Values from experiment

CaSnSiO5 (C2/c, malayaite, mean of 6 bonds, for Sn-O) | measured | bond length 2.042 Å
BeSe (tetrahedrally coordinated structure, for Be-Se) | measured | bond length 2.22 Å
Co2SiO4 (Pnma, olivine, mean over both octahedral metal sites, for Co-O, 297 K) | measured | bond length 2.134 Å
CrS (monoclinic, mean of four nearest S, for Cr-S) | measured | bond length 2.45 Å
LiFePO4 (Pnma, olivine, shortest Fe-O distance, for Fe-O) | measured | bond length 2.064 Å
Tl2Ba2CuO6.080 (Tl-2201, tetragonal, non-superconducting sample, for Ba-O) | measured | bond length 2.743 Å
MgO (for Mg-O) | measured | bond length 2.102 Å
CaMgSi2O6 (diopside, mean of six, M1 site, for Mg-O) | measured | bond length 2.077 Å
BeSO4(H2O)4 (water O-H, H-bond O...O 2.617 A, for O-H) | measured | bond length 0.967 Å
CaMgSi2O6 (C2/c, diopside, Mg-O(1) bond, shorter pair, for Mg-O) | measured | bond length 2.06 Å
FeP4 (C2221, orthorhombic high-pressure, average of the six M-P bonds, for Fe-P) | measured | bond length 2.249 Å
ReOCl4 (terminal Re=O, for Re-O) | measured | bond length 1.63 Å
Pr2Zr3(MoO4)9 (R-3c, average, second Zr-O polyhedron, for Zr-O) | measured | bond length 2.078 Å
U3Si2 (tetragonal, for Si-Si) | measured | bond length 2.3 Å
FeSiF6(H2O)6 (corrected for thermal motion, for O-H) | measured | bond length 0.92 Å
Th2N2Sb (I4/mmm, U2N2Sb type, for Th-Sb) | measured | bond length 3.56 Å
BiCuSeO (P4/nmm, ZrCuSiAs type, for Bi-O, 298 K) | measured | bond length 2.33 Å
Ar (Fm-3m, fcc, for Ar-Ar, 4 K) | measured | bond length 3.76 Å
VI2 (CdI2 type, for V-I) | measured | bond length 2.85 Å
CePt4Ge12 (Im-3, filled skutterudite, shorter edge of Ge4 ring, for Ge-Ge) | measured | bond length 2.5077 Å
MnCoSi0.99Al0.01 (Pnma, TiNiSi type, shortest Mn-Mn distance, for Mn-Mn, 298 K) | measured | bond length 3.07 Å
YCo6Ge6 (P6/mmm, YCo6Ge6 type, for Co-Co) | measured | bond length 2.537 Å
Yb(PO3)3 (P21/c, average, 6-coordinate Yb, for Yb-O) | measured | bond length 2.2 Å
Ag2O (for Ag-O) | measured | bond length 2.043 Å